## Fe (γ, 3.0 at% C, for C, 1023 to 1573 K)
Experimental results
activation energy of diffusion: 33.3 kcal/mol

## Al (polycrystal, for Ag, 723 to 905 K)
Experimental results
activation energy of diffusion: 27.9 kcal/mol

## Ti (polycrystal, beta, high-energy term of two-exponential fit, for Fe, 1173 to 1873 K)
Experimental results
activation energy of diffusion: 55 kcal/mol

## Yb (polycrystal, γ, for Yb, 998 to 1083 K)
Experimental results
activation energy of diffusion: 28.9 kcal/mol

## Fe (bcc, for C)
Experimental results
activation energy of diffusion: 20.1 kcal/mol

## Ag3Sn (polycrystal, for Ag, 473 to 673 K)
Experimental results
activation energy of diffusion: 22.4 kcal/mol

## Fe0.3Ni0.7 (Fm-3m, gamma, chemical interdiffusion, for Ni, 1273 to 1563 K)
Experimental results
activation energy of diffusion: 73.4 kcal/mol

## U (Im-3m, gamma, for H, 1073 to 1243 K)
Experimental results
activation energy of diffusion: 11.4 kcal/mol

## Cu (Fm-3m, fcc, for Hg)
Experimental results
activation energy of diffusion: 44 kcal/mol

## Fe (Im-3m, α, δ, for Cu, 1127 to 1175 K)
Experimental results
activation energy of diffusion: 62 kcal/mol

## Pd (for Pd, 1323 to 1773 K)
Experimental results
activation energy of diffusion: 63.6 kcal/mol

## Ni0.983W0.017 (for W, 1373 to 1568 K)
Experimental results
activation energy of diffusion: 73.1 kcal/mol

## Cu (fcc, for Cu)
Experimental results
activation energy of diffusion: 49.6 kcal/mol

## Cu (α, chemical diffusion, 0-15 at% Be, for Be, 823 to 1157 K)
Experimental results
activation energy of diffusion: 41.5 kcal/mol

## Ti (polycrystal, β, second of two listed Arrhenius terms, for Fe, 1173 to 1873 K)
Experimental results
activation energy of diffusion: 55 kcal/mol

## Ca5(PO4)3F (apatite, dry anneal, for Pb, 1173 to 1523 K)
Experimental results
activation energy of diffusion: 70 kcal/mol

## W (polycrystal, arc-melted, 99.51% purity, for C, 1473 to 1873 K)
Experimental results
activation energy of diffusion: 53.5 kcal/mol

## Fe (Fm-3m, γ (fcc), <0.04 wt% B, for B, 1223 to 1573 K)
Experimental results
activation energy of diffusion: 21 kcal/mol

## Fe0.841Cr0.159 (for Cr)
Experimental results
activation energy of diffusion: 57 kcal/mol

## Ni (below Curie point, for D, 523 to 623 K)
Experimental results
activation energy of diffusion: 9.6 kcal/mol

## KAlSi3O8 (orthoclase, Or94 composition, for Rb, 973 to 1073 K)
Experimental results
activation energy of diffusion: 73 kcal/mol

## MgO (Fm-3m, periclase, for O, 1573 to 2023 K)
Experimental results
activation energy of diffusion: 62.4 kcal/mol

## Cd (initial alloy 4.0 at% Hg, for Hg, 429 to 475 K)
Experimental results
activation energy of diffusion: 19.6 kcal/mol

## Mg (for Sn, along c, 748 to 903 K)
Experimental results
activation energy of diffusion: 35.8 kcal/mol